Values from experiment

Tl (P63/mmc, hcp) by measurement -> superconducting temperature 2.39 K
Ti2Nb by measurement -> superconducting temperature 9 K
LuRuB2 (LuRuB2 type, oP16) by measurement -> superconducting temperature 9.86 K
Bi2Sr2CaCu2O8 (2212, oxygen content y not specified; from sound velocity anomaly) by measurement -> superconducting temperature 93.2 K
Pd2Zr0.9Nb0.1Al (Fm-3m, L2_1 Heusler, transition midpoint) by measurement -> superconducting temperature 2.1 K
(La0.925Sr0.075)2Cu0.9Sn0.1O4 by measurement -> superconducting temperature 27 K
Tl2Ba2Ca3Cu4O12 (2234, ideal formula) by measurement -> superconducting temperature 119 K
YBa2Cu3O6.9 (zero resistance, approximate oxygen content, annealed at 600 C in air) by measurement -> superconducting temperature 78 K
YBa2Cu3O7 (film, zero resistance, 1 um film on LaGaO3 (100), annealed at 900 C) by measurement -> superconducting temperature 87.5 K
Th (α) by measurement -> superconducting temperature 1.37 K
Tl0.5Pb0.5Sr2CaCu2O7 (approximate, ideal formula) by measurement -> superconducting temperature 85 K
TlBa2CaCu2O7 (tetragonal, slight oxygen excess) by measurement -> superconducting temperature 103 K
La (Fm-3m, fcc, bulk) by measurement -> superconducting temperature 6 K
Tl2Ba2CaCu2O8 (powder, O8-delta, as prepared) by measurement -> superconducting temperature 101 K
Er2Ba4Cu7O15 (R2-4-7 structure) by measurement -> superconducting temperature 89 K
TaNb2HfZrTi (bcc, arc melted, nominal composition) by measurement -> superconducting temperature 7.85 K
Mo0.3U0.7 (γ-U) by measurement -> superconducting temperature 1.84 K
Nb0.26U0.74 (γ-U type) by measurement -> superconducting temperature 1.85 K
YBa2Cu3O7 (slightly oxygen-deficient, O7-delta) by measurement -> superconducting temperature 92 K
B4NdRh4 (CeCo4B4 type (tP18)) by measurement -> superconducting temperature 5.3 K
Bi2Sr2CaCu2O8 (film, Bi-2212, resistive onset, zero resistance at 74 K, sputtered film annealed in O2) by measurement -> superconducting temperature 85 K
UBe13 (zero field) by measurement -> superconducting temperature 0.92 K
RbOs2O6 (Fd-3m, beta-pyrochlore) by measurement -> superconducting temperature 6.3 K
Ti0.50N0.48O0.02 (cubic) by measurement -> superconducting temperature 5.58 K